Ge (donor, ground state 1s(A1), for As) was studied experimentally, and its defect level below the conduction band equals 14.18 meV.

As measured, Si (donor, ground state 1s(A1), for Sb) is found to have a defect level below the conduction band of 42.7 meV.

SiC (donor, for N) was studied experimentally, and its defect level below the conduction band equals 118 meV.

As measured, GaP (donor, other tetrahedral interstitial site, for Li) is found to have a defect level below the conduction band of 56 meV.